- LiSrAlF6 (P-31c, LiCaAlF6 type): unit cell (experimental) a = 5.084 Å, c = 10.21 Å
- CsIO3 (cubic perovskite type): unit cell (experimental) a = 4.66 Å
- Cs2PbI2Cl2 (I4/mmm, K2NiF4 type, 293 K): unit cell (experimental) a = 5.638 Å, c = 18.879 Å
- Fe0.9Mn0.1AlPO4(OH)2(H2O) (childrenite, Fe:Mn about 9:1): unit cell (experimental) a = 10.38 Å, b = 13.36 Å, c = 6.911 Å